Measured properties

By experiment, one obtains for Al2O3 (ceramic, rough typical value) a Young's modulus of 400 GPa.
Measurements on K0.5Na0.5NbO3 (orthorhombic, within a domain, away from domain walls) yield a Young's modulus of 120 GPa.
By experiment, one obtains for Sn (polycrystal, β, random orientation) a Young's modulus of 45.6 GPa.
By experiment, one obtains for SiC (whisker, along its axis) a Young's modulus of 450 GPa.
Measurements on Cu (film, 500 nm electroplated, aged 7 days in air, annealed 150 C then 250 C) yield a Young's modulus of 134.85 GPa.
By experiment, one obtains for Al2O3 (ceramic, fully dense) a Young's modulus of 404 GPa.
By experiment, one obtains for Ti (metal wire or fibre, along its axis) a Young's modulus of 120 GPa.
Measurements on SiC (polycrystal, dense ultra-high-purity CVD material) yield a Young's modulus of 490 GPa.
Measurements on Te (hexagonal) yield a Young's modulus of 40 GPa.
By experiment, one obtains for MgAl2O4 (Fd-3m, ceramic, spinel, 1073 K) a Young's modulus of 227 GPa.
By experiment, one obtains for Al (bonding wire) a Young's modulus of 68 GPa.
Measurements on TiB2 (film, 2.0 um sputtered coating on WC-Co) yield a Young's modulus of 390 GPa.
By experiment, one obtains for Gd0.1Ce0.9O1.95 (approximate value, at 5 mN load) a Young's modulus of 250 GPa.
By experiment, one obtains for Sn a Young's modulus of 58.2 GPa.
Measurements on Si3N4 (ceramic, phenacite type) yield a Young's modulus of 230 GPa.
By experiment, one obtains for MgAl2O4 (ceramic, spinel, sintered, 5% porosity, 298 K) a Young's modulus of 238 GPa.
By experiment, one obtains for Si3B3N7C4 (amorphous, polymer-derived, bulk density 1.92 g/cm3) a Young's modulus of 107 GPa.
Measurements on Al (film, CMOS metallization) yield a Young's modulus of 69 GPa.
By experiment, one obtains for SiO2 (amorphous, film, PECVD, 1-3 um thick) a Young's modulus of 64 GPa.
By experiment, one obtains for TiB2 (ceramic, approximate) a Young's modulus of 550 GPa.
Measurements on Pt (film, microstrip) yield a Young's modulus of 169 GPa.
Measurements on Fe (α, minimum over directions, along [100]) yield a Young's modulus of 132.39 GPa.
Measurements on Al2O3 (ceramic, 99.5% alumina) yield a Young's modulus of 363 GPa.
Measurements on Ni49Fe29P14B6Si2 (amorphous) yield a Young's modulus of 132 GPa.
By experiment, one obtains for Cu (polycrystal, cold-drawn wire) a Young's modulus of 124.11 GPa.
Measurements on Bi (polycrystal, cast, 291 K) yield a Young's modulus of 31.9 GPa.
By experiment, one obtains for Cu (approximate value) a Young's modulus of 125 GPa.
Measurements on Al2O3 (ceramic, 99.5% purity, 300 K) yield a Young's modulus of 370 GPa.
Measurements on Al (fcc) yield a Young's modulus of 71 GPa.
Measurements on W (bcc, 773 K) yield a Young's modulus of 378.9 GPa.
By experiment, one obtains for PbS (polycrystal, cubic, isotropic average from single-crystal data, 293 K) a Young's modulus of 84 GPa.
Measurements on Al (microscale structure) yield a Young's modulus of 70 GPa.